Experimental results

When W (penetration depth above 2 um, for C) is measured, the activation energy of diffusion is 2.1543 eV.
When Be (anisotropic, for Be) is measured, the activation energy of diffusion is 1.63 eV.
When ZnO (more recent measurement, for H) is measured, the activation energy of diffusion is 0.17 eV.
When ScH1.98 (for H, 553 to 773 K) is measured, the activation energy of diffusion is 0.37 eV.
Researchers measured Si0.57Ge0.43 (unstrained, for Ge) and found that its activation energy of diffusion is 4 eV.
Researchers measured Si (singly negative vacancy component, for As) and found that its activation energy of diffusion is 4.1 eV.
When Ni (fcc, for Ni) is measured, the activation energy of diffusion is 2.9 eV.
When Si (interstitial Li+, Arrhenius fit to measured data, for Li) is measured, the activation energy of diffusion is 0.66642 eV.